Reported measurements

Experiments find that NaF (Frenkel exciton) has an exciton binding energy of 800 meV.